Reported measurements

formula & method & pressure derivative of the bulk modulus \\
\hline
Mg0.87Fe0.13SiO3 (Pnma, bridgmanite) & experiment & 4.16 \\
Si & experiment & 4.26 \\
P (3-coordinate) & experiment & 4.5 \\
Pt & experiment & 5.3 \\
CaO (adiabatic bulk modulus, 298 K) & experiment & 5 \\
Xe (fcc) & experiment & 5.5 \\
Cu (298 K) & experiment & 5.4 \\
MgO (adiabatic bulk modulus) & experiment & 3.85 \\
NaCl (isothermal, linear fit 0-10 kbar, 550 K) & experiment & 5.362 \\
Si (from measured third-order elastic constants, Lagrangian, 298 K) & experiment & 4.11 \\
Mg2SiO4 (Imma, wadsleyite, adiabatic, 298 K) & experiment & 4.3 \\
C (Fd-3m, diamond) & experiment & 4 \\
Na & experiment & 4.13 \\
Al (Fm-3m, isothermal) & experiment & 4.8 \\
C70 (mcc, 236 K) & experiment & 15 \\
PbWO4 & experiment & 8 \\